formula	thermal conductivity (lab-measured) [W/(m K)]
SiC (ceramic, sintered and hot isostatically pressed, 293 K)	120
Sn0.99Na0.01Se0.8Te0.2 (polycrystal, p-type, perpendicular to pressing direction, 773 K)	0.5
Al (99% pure, 173 K)	209
Y3Ga5O12 (garnet, 300 K)	9
C (Fd-3m, film, diamond, CVD polycrystalline, normal to film)	2200
ZrO2 (film, effective, 40 um film on Si, includes interface resistance)	0.33
CoSb3 (polycrystal, skutterudite, grain size about 100 nm, SPS at 400 C, 98% dense, 298 K)	2.9
CuGe2P3 (300 K)	3.76
Pr (298 K)	13.2
SiO2 (amorphous, 600 K)	1.75
Si3N4 (ceramic, sintered, 296 K)	27
SiC (particulate reinforcement)	120
TiS2 (polycrystal, lattice part, in-plane of textured sample, in the basal plane, 323 K)	2.5
Zn (pure, 83 K)	134
ZnS (F-43m, zincblende, mineral, 273 K)	26.4
Al2O3 (ceramic, hexagonal, 1400 K)	5.8
IrSb3 (skutterudite, lattice part, approximate, 298 K)	16
Re (hcp, 293 K)	48.1
Cu (residual resistivity ratio 50, 160 K)	406
Si3N4 (ceramic, sintered with YH2 additive, 24 h at 1900 °C)	131.6
Be (298 K)	164
Ta (873 K)	57
PbSe (8e+17 carriers per cm³, p-type, 77 K)	3.9
BeO (ceramic, 373 K)	220